Experimental results

formula & method & heat capacity [J/(mol K)] \\
\hline
Sm2O3 (monoclinic, 300 K) & experiment & 113.4 \\
Ir (298.15 K) & experiment & 25.1 \\
CuCl (298 K) & experiment & 48.53 \\
Sm & experiment & 28.2 \\
Hf (298 K) & experiment & 25.2 \\
NaOH (solid I, 300 K) & experiment & 59.664 \\
La (298.15 K) & experiment & 27.14 \\
Ba (bcc, 298 K) & experiment & 28.07 \\
NbC0.847 (300 K) & experiment & 36.07 \\
LiAlSi2O6 (spodumene, 298.15 K) & experiment & 158.9 \\
Nb (293 K) & experiment & 25 \\
Au & experiment & 25.43 \\